Reported measurements

## Mo6S8 (R-3, α)
Measured results
unit cell: a = 9.2 Å, c = 10.88 Å

## La (β, cF4, phase stable above 340 C)
Measured results
unit cell: a = 5.304 Å

## Y6CrGe2S14 (hexagonal)
Measured results
unit cell: a = 9.68 Å, c = 5.86 Å

## Ca2AlF2Cl(SO4)2(H2O)4 (I4/m, vlodavetsite)
Measured results
unit cell: a = 6.87 Å, c = 13.342 Å

## MgRb(PO3)3 (R3)
Measured results
unit cell: a = 10.268 Å, c = 7.18 Å

## NaCo2O4 (γ)
Measured results
unit cell: a = 2.8 Å, c = 10.8 Å

## CuI (F-43m, zincblende)
Measured results
unit cell: a = 6.054 Å

## U3O8 (α, orthorhombic)
Measured results
unit cell: a = 6.71 Å, c = 4.15 Å

## Al65.4Cr21.6Si13 (P63/mmc, β, β-Al9Mn3Si type)
Measured results
unit cell: a = 7.6 Å, c = 8.2 Å

## MoN (Fm-3m, film, B1 (rock-salt), sputtered film, x = 1.0 in MoNx)
Measured results
unit cell: a = 4.22 Å

## Th (Fm-3m, α, fcc, 293 K)
Measured results
unit cell: a = 5.079 Å

## YBa2Cu3O6 (tetragonal)
Measured results
unit cell: a = 3.86 Å, c = 11.817 Å

## Sm3Os4Ge13 (Pm-3n, Pr3Rh4Sn13 type)
Measured results
unit cell: a = 9.045 Å

## Cu4Fe5S8 (haycockite, orthorhombic, a and b nearly equal)
Measured results
unit cell: a = 10.71 Å

## AgZn
Measured results
unit cell: a = 7.63 Å

## EuBa2Cu3O7 (heated in O2, oxygen deficiency at most 0.1, 300 K)
Measured results
unit cell: a = 3.84 Å, b = 3.9 Å, c = 11.712 Å

## K2NiF4 (I4/mmm, K2NiF4 type)
Measured results
unit cell: a = 4.012 Å, c = 13.076 Å

## Na2WO4 (spinel)
Measured results
unit cell: a = 9.108 Å

## AlF3 (hexagonal)
Measured results
unit cell: a = 4.92 Å

## ReSi1.8 (I4/mmm, tetragonal C11b)
Measured results
unit cell: a = 3.132 Å, c = 7.681 Å

## Sr4Gd6(SiO4)6(OH)2 (P63/m, apatite)
Measured results
unit cell: a = 9.53 Å, c = 7 Å

## SnS2 (film, β, hexagonal, sprayed at 350 C, 0.06 mol/l Sn precursor)
Measured results
unit cell: a = 3.613 Å, c = 5.889 Å

## VC0.75 (Fm-3m, NaCl type)
Measured results
unit cell: a = 4.136 Å

## PrBa2Cu3O7 (ceramic, oxygen content 7-δ)
Measured results
unit cell: a = 3.906 Å, b = 3.925 Å, c = 11.638 Å

## ThTi2O6 (synthetic, solid-state reaction at 1610 C)
Measured results
unit cell: a = 9.822 Å, b = 3.824 Å, c = 7.036 Å

## CsSmGeS4 (orthorhombic)
Measured results
unit cell: a = 6.768 Å, b = 17.752 Å, c = 6.488 Å

## Ga2O3 (298 K)
Measured results
unit cell: a = 4.982 Å, c = 13.433 Å

## Sm3Si6N11 (tetragonal)
Measured results
unit cell: a = 9.993 Å, c = 4.836 Å

## Mn (I-43m, α)
Measured results
unit cell: a = 8.931 Å

## TlBa2Ca3Cu4O11 (P4/mmm)
Measured results
unit cell: a = 3.847 Å

## LiRbB4O7
Measured results
unit cell: a = 8.626 Å, b = 11.258 Å, c = 12.853 Å

## TiFe2 (film, phase in multiphase electroexplosion-alloyed layer on steel)
Measured results
unit cell: a = 4.863 Å, c = 7.912 Å